- Bi (along c, 298 K): thermal conductivity (experimental) 6.7 W/(m K)
- Cu (polycrystal, tough pitch, 99.94% Cu, 0.04% O, 293 K): thermal conductivity (experimental) 393 W/(m K)
- ThO2 (sample density 568.7 lbm/ft3, 600 K): thermal conductivity (experimental) 6.58 W/(m K)
- W (300 K): thermal conductivity (experimental) 172 W/(m K)
- Se (along c, 400 K): thermal conductivity (experimental) 3 W/(m K)
- Bi0.200Sb0.800 (373 K): thermal conductivity (experimental) 11.66 W/(m K)
- SiO2 (amorphous, film, deposited from TEOS): thermal conductivity (experimental) 1.1 W/(m K)
- BeO (P63mc, wurtzite): thermal conductivity (experimental) 218 W/(m K)